Reported measurements

Experiment gives PbI2 (298 K) a formation enthalpy of -42 kcal/mol.
Experiment gives B2O3 (α, hexagonal, 298 K) a formation enthalpy of -302 kcal/mol.